## InSb (3e14 to 1e15 carriers per cm3, Hall, 78 K)
Experimental results
electron mobility: 325000 cm²/(V s)

## AlAs (F-43m, zincblende, donor density about 1e17 cm-3, 300 K)
Experimental results
electron mobility: 400 cm²/(V s)

## CdTe (intrinsic mobility, approximate, 298 K)
Experimental results
electron mobility: 1100 cm²/(V s)

## TlInSe2
Experimental results
electron mobility: 225 cm²/(V s)

## ZnO (P63mc, film, wurtzite, doped with In or Al, as-prepared film, Hall)
Experimental results
electron mobility: 5 cm²/(V s)

## Sn (semiconducting form, 298 K)
Experimental results
electron mobility: 2500 cm²/(V s)

## InP (1.8e+16 carriers per cm³, undoped n-type, compounded in SiO2 crucible, Hall, 300 K)
Experimental results
electron mobility: 4000 cm²/(V s)

## SiO2 (amorphous, film, thermal oxide, conduction band electrons)
Experimental results
electron mobility: 30 cm²/(V s)

## SiC (6H, along a)
Experimental results
electron mobility: 370 cm²/(V s)

## Si (Fd-3m, diamond, intrinsic material, 300 K)
Experimental results
electron mobility: 1340 cm²/(V s)

## AlP (cubic, 300 K)
Experimental results
electron mobility: 80 cm²/(V s)

## InP (film, high-purity MOCVD epilayer, Hall, 77 K)
Experimental results
electron mobility: 300000 cm²/(V s)